Q: What refractive index has been measured for Al (at 364.7 nm)?
A: 0.399.

Task: give the experimental result for Na (film, at 600 nm, 298 K).
Answer: refractive index 0.05

Q: What refractive index has been measured for MgSiO3 (at 589 nm, clinoenstatite, single value for biaxial crystal)?
A: 1.654.

Task: give the experimental result for Cs4Ce3(SO4)8(H2O)15 (least principal value).
Answer: refractive index 1.59

Q: What refractive index has been measured for MnPO4 (at 589 nm, purpurite, greatest principal value)?
A: 1.92.

Q: What refractive index has been measured for PbF2 (at 9000 nm, cubic)?
A: 1.655.

Q: What refractive index has been measured for KAlSi3O8 (at 589 nm, orthoclase (adularia), middle principal value)?
A: 1.523.

Task: give the experimental result for Na2HAsO4(H2O)7 (at 589 nm, greatest principal value, 298 K).
Answer: refractive index 1.478

Q: What refractive index has been measured for K4Ca(Si2O5)3 (at 589 nm, greatest principal value)?
A: 1.543.

Q: What refractive index has been measured for La2(SO4)3(H2O)9 (hexagonal, 293 K)?
A: 1.564.

Task: give the experimental result for TiO2 (film, e-beam evaporated from TiO, 1.00 nm/s, substrate 300 C).
Answer: refractive index 2.39

Task: give the experimental result for MgF2 (at 5000 nm, in the basal plane).
Answer: refractive index 1.34

Task: give the experimental result for LaF3 (at 253.65 nm, along c).
Answer: refractive index 1.6487

Q: What refractive index has been measured for Na2Al2Si3O10(H2O)2 (at 589 nm, natrolite, least principal value)?
A: 1.473.

Task: give the experimental result for Y2O3 (at 589 nm, cubic).
Answer: refractive index 1.92

Task: give the experimental result for MnS (at 589 nm, alabandite).
Answer: refractive index 2.7

Task: give the experimental result for SrTiO3 (cubic (m3m)).
Answer: refractive index 2.38

Task: give the experimental result for ZnS (8-12 um infrared band).
Answer: refractive index 2.2

Task: give the experimental result for Ca7(PO4)2(SiO4)2 (at 589 nm, nagelschmidtite).
Answer: refractive index 1.66

Task: give the experimental result for GaAs (at 1e+06 nm).
Answer: refractive index 3.606

Task: give the experimental result for FeCO3 (at 589 nm, siderite, least principal value).
Answer: refractive index 1.633

Q: What refractive index has been measured for LiNbO3 (at 620 nm, optical)?
A: 2.3.

Task: give the experimental result for K2ZrSi2O7 (C2/m, at 589 nm, khibinskite, natural mineral, greatest principal value).
Answer: refractive index 1.715

Q: What refractive index has been measured for (NH4)2PtCl6 (Fm-3m, at 589 nm, I1_1 cubic)?
A: 1.95.

Q: What refractive index has been measured for CaF2 (Fm-3m, at 2000 nm, fluorite)?
A: 1.425.

Task: give the experimental result for K2CuCl4(H2O)2 (at 687 nm, along c).
Answer: refractive index 1.607

Q: What refractive index has been measured for KH2PO4 (at 546 nm, in the basal plane)?
A: 1.5115.

Q: What refractive index has been measured for CdS (P63mc, at 1400 nm, wurtzite, along c)?
A: 2.321.

Task: give the experimental result for Nd2(MoO4)3 (at 589 nm, in the basal plane).
Answer: refractive index 2.0239

Q: What refractive index has been measured for SiO2 (amorphous, film, grown by steam oxidation)?
A: 1.475.

Q: What refractive index has been measured for Hf (at 1240 nm, in the basal plane)?
A: 4.76.

Q: What refractive index has been measured for TeO2 (at 632.8 nm, tetragonal, in the basal plane, 293 K)?
A: 2.2597.